Experimental results

- Co2ZrSn (value for 0 K, for Sn): hyperfine field (measured) 103.5 kOe
- Y3Fe5O12 (octahedral Fe3+, for Fe, 78 K): hyperfine field (measured) 550 kOe